Reported measurements

According to lab measurements, BaSO4 (baryte, 298 K) has a formation enthalpy of -1480 kJ/mol. In the laboratory, Fe3C (α-cementite, 298 K) shows a formation enthalpy of 23 kJ/mol. In the laboratory, AuI (298 K) shows a formation enthalpy of -0.8 kJ/mol. According to lab measurements, PbSiO3 (monoclinic) has a formation enthalpy of -1150 kJ/mol.